What is the band gap of LaOs2? It has none, as it is a metal. The band gap of Cr3Os is 0 eV, as it is metallic. AsOsZr has no band gap: it is a metal. OsAsS is a semiconductor. Its band gap is approximately 1.3 eV. PrOs4P12 has no band gap: it is a metal. CeOs2 is a metal, with no band gap. Os2Lu has no band gap: it is a metal. What is the band gap of Os2Zr? It has none, as it is a metal. RbOs2O6 is a metallic conductor, and has no band gap. $E_g$(OsP4) = 0.4 eV.